Measured properties

Experiment gives Se0.79Te0.21 (amorphous, elastic) a Debye temperature of 104.8 K.

Experiments find that Ca10Mg2Al4Si9O34(OH)4 (idocrase, elastic) has a Debye temperature of 586 K.

Experiment gives Mg2SiO4 (elastic, 298 K) a Debye temperature of 760 K.

Experiments find that Zn (fit to heat capacity over a wide temperature range, pre-1926 data, calorimetric) has a Debye temperature of 235 K.